Na6Au2O6 (P42/mnm, for Au-O) | measured | bond length 1.995 Å
Nb3Ge (Pm-3n, A15, for Ge-Nb) | measured | bond length 2.87 Å
Au3LiNa2 (P63/mmc, ordered MgZn2 type, for Au-Li) | measured | bond length 2.701 Å
Ac (cF4, for Ac-Ac, 298 K) | measured | bond length 3.755 Å